Measured properties

Q: What magnetic order has been measured for MnS2 (type III)?
A: antiferromagnetic.

Task: give the experimental result for Fe4(Fe(CN)6)3(H2O)15 (Prussian blue).
Answer: magnetic order ferromagnetic

Q: What magnetic order has been measured for NdCo2Ge2 (I4/mmm, ThCr2Si2 type, collinear, low temperature)?
A: antiferromagnetic.

Q: What magnetic order has been measured for LaMnO3.025 (polycrystal, orthorhombic perovskite, canted, with ferromagnetic component; cation-deficient)?
A: antiferromagnetic.